## NiO (film, 10 monolayer (100) film on MgO(100))
Measured results
Néel temperature: 430 K

## URu2Si2 (small-moment antiferromagnetism with hidden order)
Measured results
Néel temperature: 17 K

## CeC2 (I4/mmm, CaC2 type)
Measured results
Néel temperature: 30 K

## CeZn5 (P6/mmm, CaCu5 type)
Measured results
Néel temperature: 3.8 K

## Ca3Fe2Ge3O12
Measured results
Néel temperature: 12 K

## Ca3Co2O6 (transition to partially disordered antiferromagnetic state)
Measured results
Néel temperature: 20 K

## La2CaBa2Cu4.9Co0.1O11.45 (P4/mmm, ceramic, broad transition, approximate; small secondary phase present)
Measured results
Néel temperature: 20 K

## NiCl2
Measured results
Néel temperature: 52 K

## ErFeO3 (powder, orthorhombic distorted perovskite, ordering of Er moments; Fe orders far higher)
Measured results
Néel temperature: 4.3 K

## GdBa2Cu3O7 (ordering of rare-earth moments)
Measured results
Néel temperature: 2.2 K

## CeCoGe3 (I4mm, BaNiSn3 type, T_N1, highest of three successive magnetic transitions)
Measured results
Néel temperature: 21 K

## CoRh2O4
Measured results
Néel temperature: 27 K